Experiments find that Yb2(SO4)3(H2O)8 has a unit cell of a = 13.43 Å, b = 6.634 Å, c = 18.14 Å.